Reported measurements

Experiment gives Ni (fcc) a resistivity of 6.4 μΩ cm. Experiments find that Cu0.9025Zn0.0975 (273 K) has a resistivity of 3.66 μΩ cm. Experiments find that ZrC (Fm-3m, NaCl type (B1), 98% dense, 80 K) has a resistivity of 45 μΩ cm. Experiments find that Cs (residual resistivity subtracted, 100 K) has a resistivity of 5.6 μΩ cm. Experiment gives Ho (P63/mmc, A3 (hexagonal), 273 K) a resistivity of 87 μΩ cm. Experiment gives Cu (polycrystal, vacuum-melted, soft-annealed, 293 K) a resistivity of 1.75 μΩ cm. Experiment gives Ti0.8062Mo0.1938 (β, quenched from 1000 C, 298 K) a resistivity of 118 μΩ cm. Experiment gives Li (residual resistivity subtracted, 200 K) a resistivity of 5.704 μΩ cm. Experiment gives Hf (residual resistivity subtracted, 200 K) a resistivity of 19.3 μΩ cm. Experiment gives C (polycrystal, graphite, highly oriented pyrolytic graphite, in the basal plane, 77.4 K) a resistivity of 22.05 μΩ cm. Experiments find that Na (bcc, 293 K) has a resistivity of 4.6 μΩ cm. Experiment gives Y a resistivity of 57.01 μΩ cm. Experiments find that Ag (wire, 293 K) has a resistivity of 1.64 μΩ cm. Experiments find that W (300 K) has a resistivity of 5.44 μΩ cm. Experiments find that Ag (residual resistivity subtracted, 295 K) has a resistivity of 1.61 μΩ cm. Experiments find that Na (273 K) has a resistivity of 4.28 μΩ cm. Experiment gives Cu0.994Pd0.006 (99 wt% Cu, 300 K) a resistivity of 2.27 μΩ cm. Experiments find that Cu (conductivity, commercial Cu-ETP, at least 99.9% Cu) has a resistivity of 1.79 μΩ cm. Experiments find that Zn (P63/mmc, hcp, 293 K) has a resistivity of 5.92 μΩ cm. Experiments find that Ga (along c) has a resistivity of 54 μΩ cm. Experiments find that Nb0.85Zr0.15 (polycrystal, alloy wire, 273 K) has a resistivity of 31 μΩ cm. Experiment gives Pb (printed as conductivity) a resistivity of 20.8 μΩ cm. Experiments find that Zr (hcp, 293 K) has a resistivity of 40 μΩ cm. Experiments find that Sc (polycrystal, 298 K) has a resistivity of 51.41 μΩ cm.